composition	density (measured) [g/cm³]
Zn0.9Mn0.1Se (F-43m, zincblende, X-ray density)	5.1661
KNaCuSi4O10 (P-1, litidionite, measured specific gravity)	2.75
Al (hammered)	2.67
Ca5(PO4)3OH	3.16